Reported measurements

Experiments find that NaCl has a mean surface energy of 0.305 J/m².